When Sr2Ni(NO2)6 (J1_1 type) is measured, the unit cell is a = 10.56 Å.
When SrOs4Sb12 (Im-3, filled skutterudite) is measured, the unit cell is a = 9.322 Å.
Researchers measured Mn1.75Zn0.25SnO4 (Fd-3m, spinel, average Mn valence 2.1) and found that its unit cell is a = 8.82 Å.
Researchers measured FeSbO4 (P42/mnm, rutile) and found that its unit cell is a = 4.623 Å.
Researchers measured NaTiSi2O6 (triclinic, 100 K) and found that its unit cell is a = 6.63 Å, b = 8.83 Å, c = 5.29 Å.
Researchers measured NbOCl2 (monoclinic) and found that its unit cell is a = 12.79 Å, b = 3.93 Å, c = 6.7 Å.
When VH2 (fcc) is measured, the unit cell is a = 4.271 Å.
When WO3 (powder, γ, commercial powder) is measured, the unit cell is a = 7.299 Å, b = 7.537 Å, c = 7.689 Å.